GdMnSi was studied experimentally, and its Curie temperature equals 315 K.
As measured, BiCrO3 (film, weak ferromagnetism, pulsed laser deposited film) is found to have a Curie temperature of 120 K.